Experimental results

In the laboratory, C (graphite, conductivity, natural crystals or HOPG, in the basal plane, 298 K) shows a resistivity of 38 μΩ cm. According to lab measurements, Ba (Im-3m, bcc, 293 K) has a resistivity of 33 μΩ cm. In the laboratory, Ag0.76Cd0.24 (α, ordered state by slow cooling) shows a resistivity of 5.7 μΩ cm. In the laboratory, NbSi2 shows a resistivity of 50 μΩ cm. According to lab measurements, In (tetragonal, 295 K) has a resistivity of 8.8 μΩ cm. In the laboratory, W (298 K) shows a resistivity of 5.6 μΩ cm. In the laboratory, HfSi2 (film, approximate, thin film) shows a resistivity of 45 μΩ cm. According to lab measurements, Hg2.86AsF6 (dc conductivity, in the basal plane) has a resistivity of 100 μΩ cm. According to lab measurements, Ti (ideal part, residual resistivity excluded; mean over directions, 273 K) has a resistivity of 42 μΩ cm. In the laboratory, Ta (Im-3m, bcc, 1200 K) shows a resistivity of 51 μΩ cm. According to lab measurements, Ti15Zr15Nb35Ta35 (bcc, 298 K) has a resistivity of 25 μΩ cm. In the laboratory, Mn (I-43m, α, 295 K) shows a resistivity of 144 μΩ cm.